Laboratory data

When CaMgSi2O6 (diopside, 298.15 K) is measured, the standard entropy is 142.7 J/(mol K).
When GaI3 is measured, the standard entropy is 204 J/(mol K).
Researchers measured CrCl3 (D0_4, 298 K) and found that its standard entropy is 122.9 J/(mol K).
Researchers measured V3Si (cubic, 298 K) and found that its standard entropy is 97.9 J/(mol K).
When As2S3 (monoclinic, 298.15 K) is measured, the standard entropy is 164 J/(mol K).
When CdS (298 K) is measured, the standard entropy is 69 J/(mol K).
Researchers measured BaBr2 (298 K) and found that its standard entropy is 149 J/(mol K).
Researchers measured RbClO4 (II) and found that its standard entropy is 161 J/(mol K).
When ZnS (F-43m, sphalerite, 298 K) is measured, the standard entropy is 57.74 J/(mol K).
When PbO (red, 298 K) is measured, the standard entropy is 65 J/(mol K).
When K2CO3 (powder, 298.15 K) is measured, the standard entropy is 155.52 J/(mol K).
When CuF2 (298.15 K) is measured, the standard entropy is 77.452 J/(mol K).
Researchers measured KH2PO4 (298 K) and found that its standard entropy is 135 J/(mol K).
Researchers measured P (red, 298 K) and found that its standard entropy is 22.78 J/(mol K).
When PbF2 (298 K) is measured, the standard entropy is 110.5 J/(mol K).
Researchers measured Mg7Si8O22(OH)2 (anthophyllite, 298.15 K) and found that its standard entropy is 538.06 J/(mol K).
When PbSe (recalculated from 673-873 K data, 298 K) is measured, the standard entropy is 106.7 J/(mol K).
When MnSi (298 K) is measured, the standard entropy is 46.5 J/(mol K).
When Al2SiO5 (kyanite, 298 K) is measured, the standard entropy is 83.81 J/(mol K).
Researchers measured Mg3P2 (298 K) and found that its standard entropy is 77 J/(mol K).
When FeO (298 K) is measured, the standard entropy is 60.75 J/(mol K).
When RbBr (298 K) is measured, the standard entropy is 109.96 J/(mol K).
When SiO2 (α-quartz, 298.15 K) is measured, the standard entropy is 41.5 J/(mol K).
Researchers measured Li2O (298 K) and found that its standard entropy is 37.6 J/(mol K).
When TaC0.982 (298 K) is measured, the standard entropy is 42.32 J/(mol K).
Researchers measured Cr2O3 (eskolaite, 298 K) and found that its standard entropy is 81 J/(mol K).
When BeBr2 (298 K) is measured, the standard entropy is 108 J/(mol K).
Researchers measured Ag3AsS3 (proustite, 298 K) and found that its standard entropy is 303.7 J/(mol K).
When ThN (298.15 K) is measured, the standard entropy is 56.1 J/(mol K).
When Ag2S (α, 298.15 K) is measured, the standard entropy is 144 J/(mol K).
Researchers measured MnO (298 K) and found that its standard entropy is 59.5 J/(mol K).
When Be(OH)2 (α, 298 K) is measured, the standard entropy is 45.5 J/(mol K).